Measured properties

Researchers measured Fe (γ (fcc), for Fe) and found that its diffusion prefactor D0 is 0.18 cm²/s.